Values from experiment

Researchers measured Sb2Te3 (R-3m, trigonal) and found that its hole mass is 0.3 m_e.
Researchers measured Cu2O (light holes) and found that its hole mass is 0.58 m_e.
When HgTe (heavy hole, along [111]) is measured, the hole mass is 0.48 m_e.
When GaAs (F-43m, zincblende, 298 K) is measured, the hole mass is 0.48 m_e.
Researchers measured GaAs and found that its hole mass is 0.48 m_e.
When Ge (single effective mass) is measured, the hole mass is 0.3 m_e.
Researchers measured InAs0.82Sb0.18 (polycrystal, 3.7e+16 carriers per cm³, n-type sample, heavy holes, 300 K) and found that its hole mass is 0.45 m_e.
When Cu2O (polaron mass, heavier of two hole masses, at 5 K or lower, 5 K) is measured, the hole mass is 0.69 m_e.
When PbSe (L valleys [111], band curvature mass, longitudinal, 298 K) is measured, the hole mass is 0.095 m_e.
Researchers measured Si (diamond, heavy holes) and found that its hole mass is 0.5 m_e.